In the laboratory, MgO (microcrystalline, 298 K) shows a heat capacity of 9 cal/(mol K).

According to lab measurements, Pt (constant pressure, 293 K) has a heat capacity of 6.1 cal/(mol K).

According to lab measurements, Rh (273 K) has a heat capacity of 6.064 cal/(mol K).

In the laboratory, Al (298 K) shows a heat capacity of 5.802 cal/(mol K).

In the laboratory, Sm2O3 (monoclinic, 298 K) shows a heat capacity of 27.37 cal/(mol K).

In the laboratory, ZnO (298 K) shows a heat capacity of 9.621 cal/(mol K).

According to lab measurements, InS (298 K) has a heat capacity of 11.502 cal/(mol K).

In the laboratory, Ce2(MoO4)3 (mean over range, 273 to 297 K) shows a heat capacity of 96 cal/(mol K).

In the laboratory, As2S3 (constant value given for the range, 293 to 373 K) shows a heat capacity of 25.8 cal/(mol K).

According to lab measurements, Gd (298 K) has a heat capacity of 8.8 cal/(mol K).

According to lab measurements, Na2HPO4(H2O)12 (275 to 307 K) has a heat capacity of 133.4 cal/(mol K).

In the laboratory, XeF4 (solid, 298.16 K) shows a heat capacity of 28.334 cal/(mol K).

According to lab measurements, CsAl(SO4)2(H2O)12 (298 K) has a heat capacity of 148.1 cal/(mol K).

According to lab measurements, FeAs2 (283 to 373 K) has a heat capacity of 17.8 cal/(mol K).

According to lab measurements, NaBF4 (298 K) has a heat capacity of 28.74 cal/(mol K).

In the laboratory, Ca3Al2O6 (298 K) shows a heat capacity of 50.16 cal/(mol K).

According to lab measurements, TaCl4 has a heat capacity of 28.64 cal/(mol K).

According to lab measurements, CuTe (298 K) has a heat capacity of 13.013 cal/(mol K).

In the laboratory, Mn5N2 (298 K) shows a heat capacity of 41.999 cal/(mol K).

In the laboratory, Ca3MgSi2O8 (merwinite, 298 K) shows a heat capacity of 60.3 cal/(mol K).

In the laboratory, V2O5 (298 K) shows a heat capacity of 31 cal/(mol K).

According to lab measurements, AlF3 (average over range, 273 to 303 K) has a heat capacity of 19 cal/(mol K).

According to lab measurements, UOCl2 (298 K) has a heat capacity of 22.7 cal/(mol K).

In the laboratory, USb2 (P4/nmm, Cu2Sb type, 300 K) shows a heat capacity of 19.16 cal/(mol K).